Reported measurements

Experiment gives TiC (ceramic, approximate, dense, depends on metal/carbon ratio, 1773 K) a thermal conductivity of 45 W/(m K).
Experiments find that In1.98Co0.02O3 (polycrystal, 473 K) has a thermal conductivity of 3.5 W/(m K).
Experiments find that GaAs (F-43m, sphalerite, 300 K) has a thermal conductivity of 56 W/(m K).
Experiments find that C (pyrolytic graphite, perpendicular to deposition surface, along c) has a thermal conductivity of 2.1 W/(m K).
Experiment gives Sb2Te3 (298 K) a thermal conductivity of 2.4 W/(m K).
Experiments find that Rb (273 K) has a thermal conductivity of 60 W/(m K).
Experiment gives Ni0.889Cr0.111 (90 wt% Ni, 10 wt% Cr, 293 K) a thermal conductivity of 17.4 W/(m K).
Experiment gives SiO2 (amorphous, fused quartz) a thermal conductivity of 1.4 W/(m K).